Measured properties

## Mo (10 g load, mechanically polished)
Lab-measured results
Vickers hardness: 306 kgf/mm²

## NbN
Lab-measured results
Vickers hardness: 1400 kgf/mm²

## GaAs
Lab-measured results
Vickers hardness: 750 kgf/mm²

## Pd0.90Pt0.10 (before hydrogen cycling)
Lab-measured results
Vickers hardness: 52 kgf/mm²

## Fe0.9869Rh0.0131 (300 K)
Lab-measured results
Vickers hardness: 90 kgf/mm²

## Eu (bcc, 10 kg load)
Lab-measured results
Vickers hardness: 17 kgf/mm²

## Al2O3 (ceramic, representative value for sintered bodies)
Lab-measured results
Vickers hardness: 1600 kgf/mm²

## MgO (ceramic, sintered)
Lab-measured results
Vickers hardness: 745 kgf/mm²

## Pb (film, electrodeposited, 5 g load)
Lab-measured results
Vickers hardness: 7 kgf/mm²

## Mg3Si4O10(OH)2 (talc)
Lab-measured results
Vickers hardness: 2.4 kgf/mm²

## VC (approximate, carbide in tool steel)
Lab-measured results
Vickers hardness: 2800 kgf/mm²

## Sb2Te3 (R-3m, tellurantimony, 25 g load, natural mineral)
Lab-measured results
Vickers hardness: 50 kgf/mm²

## TiB2.3 (film, hexagonal TiB2, r.f. plasma CVD film, HV0.02, excess boron, about 3 at.% Cl)
Lab-measured results
Vickers hardness: 1900 kgf/mm²

## NaCl (literature value)
Lab-measured results
Vickers hardness: 17 kgf/mm²

## Pt (fcc, 293 K)
Lab-measured results
Vickers hardness: 48 kgf/mm²

## Si3N4 (ceramic, β, sintered at 2173 K with whisker addition, grain size 2.51 um)
Lab-measured results
Vickers hardness: 1420 kgf/mm²

## Si3N4 (ceramic, commercial hot-pressed, nil porosity)
Lab-measured results
Vickers hardness: 1800 kgf/mm²

## Nb (annealed)
Lab-measured results
Vickers hardness: 80 kgf/mm²

## NbMoTa (polycrystal, bcc, as laser-clad deposit, some gas porosity)
Lab-measured results
Vickers hardness: 459 kgf/mm²

## KCl (Fm-3m, NaCl structure, 293 K)
Lab-measured results
Vickers hardness: 10 kgf/mm²

## Fe4.15Co78.85B17 (amorphous, metallic glass, 0.05 load)
Lab-measured results
Vickers hardness: 920 kgf/mm²

## Sn (microhardness)
Lab-measured results
Vickers hardness: 7 kgf/mm²

## Sm (polycrystal, as cast)
Lab-measured results
Vickers hardness: 64 kgf/mm²

## Fe60Co8Zr10Mo5W2B15 (amorphous, bulk metallic glass, annealed 300 s at 800 K)
Lab-measured results
Vickers hardness: 1360 kgf/mm²